Band-gap energy
- Bi2Te2Se: 0.3 eV
- bismuthyl fluoride: 3.6 eV
- Ge3Bi2Te6: 0.24 eV
- Cs3Bi2I6Br3: 2.05 eV